Mg2Si0.4Sn0.6 (polycrystal, 1.6e+20 carriers per cm³, n-type, Sb-doped x=0.0075, Mg 2.2, 298 K) | measured | electron mobility 51 cm²/(V s)
In2O3 (film, 5.2e+20 carriers per cm³, Sn-doped, ALD at 500 C) | measured | electron mobility 47 cm²/(V s)
GaAs (intrinsic, lattice mobility, 300 K) | measured | electron mobility 8500 cm²/(V s)
Ge (low doping, 300 K) | measured | electron mobility 3900 cm²/(V s)
SnO2 (film, 1e+19 carriers per cm³, undoped, spray pyrolysis at 400 C on glass) | measured | electron mobility 16 cm²/(V s)
BaTiO3 (300 K) | measured | electron mobility 0.2 cm²/(V s)
GaAs (approximate experimental value, 298 K) | measured | electron mobility 8000 cm²/(V s)
ZnO (film, undoped, on MgZnO buffer layer, 100 K) | measured | electron mobility 5000 cm²/(V s)
PbTe (film, n-type doped epitaxial layer, 298 K) | measured | electron mobility 1250 cm²/(V s)
GaAs (n-type, nonuniform Sn-diffused surface layer, 1.2e13 cm-2 sheet carriers, ramped to 850 C, Hall) | measured | electron mobility 2260 cm²/(V s)
InAs0.04Sb0.96 (film, 2.3e+16 carriers per cm³, melt-epitaxy epilayer, Hall, 300 K) | measured | electron mobility 60000 cm²/(V s)
Al0.6Ga0.4N (film, n-type, carriers mid-10^19 cm-3, Al content approximate) | measured | electron mobility 48 cm²/(V s)
Si (film, n-type P-doped polycrystalline film, hot-wire CVD with HCl on glass, Hall) | measured | electron mobility 16 cm²/(V s)
In2O3 (film, 5e+20 carriers per cm³, Sn-doped (ITO)) | measured | electron mobility 30 cm²/(V s)
InAs (pure material) | measured | electron mobility 30000 cm²/(V s)
Se (P21/c, α-monoclinic, lattice controlled, drift, 298 K) | measured | electron mobility 2 cm²/(V s)
SnO2 (film, F-doped, on glass, as received, Hall) | measured | electron mobility 31 cm²/(V s)
SnO2 (film, 2e+20 carriers per cm³, Sb-doped, spray-deposited, Hall) | measured | electron mobility 15 cm²/(V s)
GaAs (n-type, Cr-doped, neutron transmutation doped, annealed 800 C, Hall, 300 K) | measured | electron mobility 2250 cm²/(V s)
PbTe (Fm-3m, rock salt, 300 K) | measured | electron mobility 1700 cm²/(V s)
ZnSe (2e+17 carriers per cm³, cubic, n-type, Al-doped, annealed in molten Zn, 298 K) | measured | electron mobility 400 cm²/(V s)
GaAs (film, 2e+17 carriers per cm³, n-type, Si-doped epitaxial layer, 293 K) | measured | electron mobility 4050 cm²/(V s)
InP (purest material available, drift, 300 K) | measured | electron mobility 4600 cm²/(V s)
InP (cubic, 300 K) | measured | electron mobility 4600 cm²/(V s)